By experiment, one obtains for LiNbO3 (at 852 nm, d31, doped with 1% MgO) a second-harmonic coefficient of 4.8 pm/V.
By experiment, one obtains for LiNbO3 (at 852 nm, d33, doped with 1% MgO) a second-harmonic coefficient of 28 pm/V.
Measurements on GaSe (hexagonal, d22 (= -d21 = -d16)) yield a second-harmonic coefficient of 54 pm/V.
By experiment, one obtains for KNbO3 (at 852 nm, d33, absolute measurement) a second-harmonic coefficient of 22 pm/V.
Measurements on Ba2NaNb5O15 (at 1064.2 nm, chi(2)zxx, equal to 2 d31) yield a second-harmonic coefficient of -29 pm/V.
By experiment, one obtains for BaB2O4 (at 852 nm, β, d22, absolute value) a second-harmonic coefficient of 2.3 pm/V.
Measurements on RbTiOPO4 (orthorhombic, d24) yield a second-harmonic coefficient of 3.6 pm/V.
Measurements on AgGaSe2 (at 10600 nm, chalcopyrite, d36) yield a second-harmonic coefficient of 33 pm/V.
By experiment, one obtains for Ag3AsS3 (d22) a second-harmonic coefficient of 17 pm/V.
By experiment, one obtains for Te (at 10600 nm, trigonal, d11) a second-harmonic coefficient of 650 pm/V.
Measurements on InSb (F-43m, at 1058 nm, zincblende, d14) yield a second-harmonic coefficient of 520 pm/V.
Measurements on LiNbO3 (d33) yield a second-harmonic coefficient of 27 pm/V.
By experiment, one obtains for KH2PO4 (at 1064 nm, d14) a second-harmonic coefficient of 0.44 pm/V.
By experiment, one obtains for PbTiO3 (at 1064 nm, tetragonal 4mm, d31) a second-harmonic coefficient of 38 pm/V.
Measurements on LiH2PO3 (at 1064 nm, d33, relative to quartz d11) yield a second-harmonic coefficient of 0.43 pm/V.
By experiment, one obtains for NH4H2PO4 (d14) a second-harmonic coefficient of 0.6 pm/V.